Measured properties

| composition | heat capacity [J/(mol K)], measured |
|---|---|
| UO3 (298 K) | 85 |
| CsCl (cubic) | 52.46 |
| Ca (Fm-3m, fcc) | 25.2 |
| NiO (bunsenite, 298 K) | 44.31 |
| FeSO4(H2O)7 (mean over the temperature range, 282 to 289 K) | 402 |
| In (source labels it c_v, 300 K) | 26.8 |
| Ce2S3 (I-43d, D7_3 type, cubic, 298 K) | 128.7 |
| Ca (293 K) | 26.5 |
| Na2Si2O5 (298 K) | 157 |
| Ag (293 K) | 25.29 |
| V (298 K) | 24.96 |
| BeS (298 K) | 34 |